Reported measurements

By experiment, one obtains for MnS (F-43m, zincblende, red form) a unit cell of a = 5.61 Å.
Measurements on CeMn6.48Ni4.52 (P4/mbm, Ce(Mn0.55Ni0.45)11 type) yield a unit cell of a = 8.367 Å, c = 4.926 Å.
Measurements on K2LiAlF6 (6L elpasolite, low-temperature K2LiAlF6 type, low-temperature form) yield a unit cell of a = 5.574 Å, c = 13.65 Å.
Measurements on WC (hexagonal) yield a unit cell of a = 2.906 Å, c = 2.839 Å.
By experiment, one obtains for AlSb (F-43m, zincblende, 300 K) a unit cell of a = 6.134 Å.
Measurements on Ti4Sb (P63/mmc, Ni3Sn type) yield a unit cell of a = 5.96 Å.
By experiment, one obtains for PdIn3 (D8_2) a unit cell of a = 9.42 Å.
By experiment, one obtains for Cd2Mn3O8 (Mn5O8 type) a unit cell of a = 10.806 Å, b = 5.808 Å, c = 4.932 Å.
By experiment, one obtains for RhPb (P6/mmm, CoSn type) a unit cell of a = 5.678 Å, c = 4.428 Å.
Measurements on Na0.54TiO2 (R-3m, α-NaFeO2 type) yield a unit cell of a = 2.979 Å, c = 16.928 Å.
Measurements on FePO4(H2O)2 (metastrengite (phosphosiderite)) yield a unit cell of a = 5.29 Å, b = 9.77 Å, c = 8.73 Å.
Measurements on Sm (R-3m, α, 293 K) yield a unit cell of a = 3.626 Å, c = 26.222 Å.
Measurements on NdSF (P4/nmm, powder, PbFCl type) yield a unit cell of a = 3.9 Å.
By experiment, one obtains for LaNi3.95Co0.75Al0.3 a unit cell of a = 5.038 Å, c = 4.011 Å.
By experiment, one obtains for Mg2Si (cF12) a unit cell of a = 6.35 Å.
By experiment, one obtains for V5O9 (298 K) a unit cell of a = 5.472 Å, b = 7.003 Å, c = 8.727 Å.
By experiment, one obtains for UO2CrO4(H2O)5.5 a unit cell of a = 11.179 Å, b = 7.119 Å, c = 26.49 Å.
Measurements on B12S (contains up to 2% C) yield a unit cell of a = 5.8 Å, c = 11.9 Å.
By experiment, one obtains for CuAsSe2 (F-43m, sphalerite, phase below 300 K) a unit cell of a = 5.75 Å.
Measurements on AmTaO4 (α, YTaO4 type, monoclinic) yield a unit cell of a = 5.489 Å, b = 11.21 Å, c = 5.115 Å.
Measurements on Pd11As2Te2 (Fd-3m, törnroosite, cubic) yield a unit cell of a = 12.353 Å.
By experiment, one obtains for H2O (ice, 273.15 K) a unit cell of a = 4.513 Å.
Measurements on LuNi0.9Ga1.1 (KHg2 type) yield a unit cell of a = 6.73 Å, b = 4.247 Å, c = 7.33 Å.
Measurements on Ti5Re2Ir3 (Pm-3m, CsCl type) yield a unit cell of a = 3.096 Å.
Measurements on Er (cph) yield a unit cell of a = 3.56 Å.
By experiment, one obtains for Na3Mg3Al3Si7O22(OH)2 (nyböite) a unit cell of a = 9.665 Å, b = 17.752 Å, c = 5.303 Å.
By experiment, one obtains for Al6SnTe10 (trigonal) a unit cell of a = 14.503 Å, c = 17.75 Å.
Measurements on ErBa2Cu3O7 (ceramic, layered perovskite) yield a unit cell of a = 3.88 Å, b = 3.801 Å, c = 11.632 Å.
By experiment, one obtains for La6Pd6P17 (La6Ni6P17 type) a unit cell of a = 10.411 Å.
By experiment, one obtains for PrFeO3 (orthorhombic, Pbnm setting) a unit cell of a = 5.482 Å, b = 5.578 Å, c = 7.786 Å.
Measurements on Sb2O3 (cubic) yield a unit cell of a = 11.162 Å.
By experiment, one obtains for Cs2KPdF6 (Fm-3m, cubic, 333 K) a unit cell of a = 9.06 Å.